Experimental results

Q: What indentation hardness has been measured for Zr0.85Y0.15O1.925 (Fm-3m, ceramic, cubic fluorite, tape cast sheet)?
A: 14.3 GPa.